Laboratory data

W (200 K) was studied experimentally, and its thermal conductivity equals 190 W/(m K).